| composition | ferroelectric Curie temperature [K], experimental |
|---|---|
| K0.5Na0.5NbO3 (ceramic, perovskite) | 670 |
| LiNbO3 (R3c) | 1480 |
| Co3B7O13I | 196 |
| Pb0.94Ge0.06Te (approximate) | 170 |
| KTa0.65Nb0.35O3 (perovskite, composition approximate) | 283 |
| NaNbO3 (antiferroelectric to ferroelectric transition on cooling) | 73 |
| CsH2AsO4 | 146.8 |
| RbH2PO4 (approximate) | 143 |